As measured, Pd (Fm-3m, fcc) is found to have an elastic constant C44 of 71.2 GPa.
CdTe (F-43m, zincblende, 300 K) was studied experimentally, and its elastic constant C44 equals 20.44 GPa.
Ge (Fd-3m, diamond, 77 K) was studied experimentally, and its elastic constant C44 equals 68.16 GPa.
CaMgSiO4 (monticellite (olivine), 298 K) was studied experimentally, and its elastic constant C44 equals 50.6 GPa.
Si3N4 (β, single-crystal grains in sintered ceramic) was studied experimentally, and its elastic constant C44 equals 120 GPa.
As measured, KCl (Fm-3m, rocksalt, low-temperature limit) is found to have an elastic constant C44 of 6.7 GPa.
As measured, CdSe (298 K) is found to have an elastic constant C44 of 13.15 GPa.
Ge (cubic, adiabatic, 298 K) was studied experimentally, and its elastic constant C44 equals 67 GPa.
As measured, SiO2 (low-temperature quartz, constant electric field, 298 K) is found to have an elastic constant C44 of 58.65 GPa.
KCl0.39Br0.61 (303 K) was studied experimentally, and its elastic constant C44 equals 5.1 GPa.
SrF2 was studied experimentally, and its elastic constant C44 equals 31.7 GPa.
Sm3Ga5O12 (Ia-3d, garnet) was studied experimentally, and its elastic constant C44 equals 86 GPa.